## Al (calorimetric)
Lab-measured results
Debye temperature: 389 K

## Cr (calorimetric)
Lab-measured results
Debye temperature: 480 K

## NaCl (from low-temperature heat capacity at T, calorimetric, 20 K)
Lab-measured results
Debye temperature: 288 K

## Hf8Nb33Ta34Ti11Zr14 (Im-3m, calorimetric)
Lab-measured results
Debye temperature: 238 K

## Co (low-temperature limit, calorimetric, 2 to 18 K)
Lab-measured results
Debye temperature: 445 K

## Be (calorimetric)
Lab-measured results
Debye temperature: 1040 K

## Y2O3 (Ia-3, bixbyite)
Lab-measured results
Debye temperature: 460 K

## KCl
Lab-measured results
Debye temperature: 229 K